Measured properties

Experiments find that Cr2O3 has a melting point of 2300 °C.
Experiments find that H2O (hexagonal ice) has a melting point of 0 °C.
Experiment gives Cu(NO3)2(H2O)6 (incongruent, melts in own crystal water forming trihydrate) a melting point of 24 °C.
Experiment gives WCl6 (hexagonal) a melting point of 282 °C.